Experiments find that CaHfO3 (orthorhombic) has a unit cell of b = 7.94 Å, c = 5.73 Å.

Experiment gives Sm3Fe5O12 (Ia-3d, garnet, 298 K) a unit cell of a = 12.524 Å.

Experiments find that Ir3Si2 has a unit cell of c = 5.13 Å.

Experiments find that EuSb2S4 (orthorhombic) has a unit cell of a = 11.22 Å, b = 13.86 Å, c = 3.98 Å.

Experiments find that Ag0.9Pb18SbTe20 (polycrystal, cubic) has a unit cell of a = 6.459 Å.

Experiments find that Li2IrSn (cubic) has a unit cell of a = 6.24 Å.

Experiments find that Al (Fm-3m, film, phase in multiphase electrospark coating on steel) has a unit cell of a = 4.056 Å.

Experiments find that Rb2NaRhF6 (Fm-3m, powder, elpasolite) has a unit cell of a = 8.492 Å.

Experiments find that RuAsSb (loellingite, 298 K) has a unit cell of a = 5.76 Å, b = 6.48 Å, c = 3.1 Å.

Experiment gives Zn (hcp) a unit cell of a = 2.66 Å, c = 4.93 Å.

Experiment gives TeBr4 (monoclinic) a unit cell of a = 17.75 Å, b = 10.89 Å, c = 15.88 Å.

Experiment gives Tl2O3 (cI80) a unit cell of a = 10.59 Å.